Laboratory data

BaTiO3 (ceramic, poled, clamped (constant strain), parallel to poling direction) by measurement -> static permittivity 1420
KCl (at 1 MHz, 298 K) by measurement -> static permittivity 4.8
LiNbO3 (constant stress, along a) by measurement -> static permittivity 85
CeO2 (Fm-3m, ceramic, fluorite, microwave frequency, about 94% dense) by measurement -> static permittivity 24